Some typical values of the band gap are 2.51 eV for Li2PbSiS4 and 0.58 eV for KPbBiSe3.